Values from experiment

- Hf (O2, for Hf): core-level binding energy (measured) 38 eV
- SiO2 (α-quartz, 2p, for Si): core-level binding energy (measured) 103.6 eV
- Mo (3p3/2, for Mo): core-level binding energy (measured) 393 eV
- ZnO (film, O 1s, O-Zn component, C 1s at 284.6 eV, Zn-rich film from stoichiometric target, for O): core-level binding energy (measured) 529.7 eV
- Dy (5s, exchange-split, for Dy): core-level binding energy (measured) 49.9 eV
- Pb (5d5/2, for Pb): core-level binding energy (measured) 17.6 eV
- VOCl2 (V 2p3/2, for V): core-level binding energy (measured) 516.4 eV
- KNO3 (1s, C 1s = 285.0 eV reference, for N): core-level binding energy (measured) 407.4 eV
- Ti (L2 (2p1/2), relative to Fermi level, for Ti): core-level binding energy (measured) 459.3 eV
- Pr (3d3/2, for Pr): core-level binding energy (measured) 948.3 eV
- Ni30Au70 (3s1/2, for Ni): core-level binding energy (measured) 110 eV
- KNCSe (3p3/2, for Se): core-level binding energy (measured) 159.3 eV
- LiI (3d5/2, for I): core-level binding energy (measured) 619.2 eV
- Sr3(VO4)2 (powder, V 2p1/2, for V): core-level binding energy (measured) 524.2 eV
- Bi2WO6 (powder, orthorhombic, 4f5/2, calcined powder containing biomass carbon, for Bi): core-level binding energy (measured) 163.95 eV
- ZrS2 (Zr 3d5/2, C 1s = 285 eV reference, for Zr): core-level binding energy (measured) 183 eV
- Sm2O3 (3d3/2, relative to vacuum level, for Sm): core-level binding energy (measured) 1117.6 eV
- C3N4 (powder, graphitic, N 1s, tertiary N-(C)3 nitrogen, adventitious C 1s at 284.62 eV, for N): core-level binding energy (measured) 398.93 eV
- Cu (film, fcc, 3s, wide survey spectrum, electroless coating, for Cu): core-level binding energy (measured) 123 eV
- Au (5s1/2, for Au): core-level binding energy (measured) 108 eV
- Mo (3p3/2, for Mo): core-level binding energy (measured) 394 eV
- Ge (3p3/2, from valence band top, for Ge): core-level binding energy (measured) 120.8 eV
- MnO2 (β, Mn 2p3/2, for Mn): core-level binding energy (measured) 642.2 eV
- AlF3 (powder, β, Al 2p, referenced to Au 4f7/2 at 84 eV, for Al): core-level binding energy (measured) 77.8 eV